Reported measurements

In the laboratory, Mg (hcp) shows a linear thermal expansion coefficient of 27.09 10⁻⁶/K.
According to lab measurements, W (Im-3m, bcc, wire) has a linear thermal expansion coefficient of 4.5 10⁻⁶/K.